## Pb7S2Br10 (incongruent, peritectic decomposition)
Lab-measured results
melting point: 381 °C

## CaTiO3 (β)
Lab-measured results
melting point: 1970 °C

## HfV2
Lab-measured results
melting point: 1499 °C

## Na5Eu9F32
Lab-measured results
melting point: 1091 °C

## Ag (freezing point)
Lab-measured results
melting point: 960.8 °C

## BaAl2Si2O8 (hexacelsian, approximate)
Lab-measured results
melting point: 1760 °C

## Co(ClO4)2(H2O)5
Lab-measured results
melting point: 143 °C

## MoO3 (in air)
Lab-measured results
melting point: 795 °C

## K2Ge4O9
Lab-measured results
melting point: 1033 °C

## PF3Br2
Lab-measured results
melting point: -20 °C

## Zr (β, cubic)
Lab-measured results
melting point: 1855 °C

## NaPO3
Lab-measured results
melting point: 610 °C